{"formula": "K2Co(HPO3)2(H2O)2 (average over CoO6 octahedra, for Co-O)", "source": "measured", "bond length [Å]": 2.105}
{"formula": "MgNH4PO4(H2O)6 (Pmn21, struvite, Mg-O(W2), for Mg-O)", "source": "measured", "bond length [Å]": 2.094}
{"formula": "Ca2SiO4 (Pnma, olivine, mean Si-O distance, for Si-O, 297 K)", "source": "measured", "bond length [Å]": 1.646}
{"formula": "YMn2Ge2 (I4/mmm, powder, ThCr2Si2 type, for Ge-Ge, 293 K)", "source": "measured", "bond length [Å]": 2.47}
{"formula": "AgCuS (Cmcm, stromeyerite, for Ag-S)", "source": "measured", "bond length [Å]": 2.4}
{"formula": "Ca2NBr (R-3m, for Ca-N)", "source": "measured", "bond length [Å]": 2.5}
{"formula": "SnO (tetragonal layered, blue-black, for Sn-O)", "source": "measured", "bond length [Å]": 2.21}
{"formula": "Bi (within layer, for Bi-Bi)", "source": "measured", "bond length [Å]": 3.07}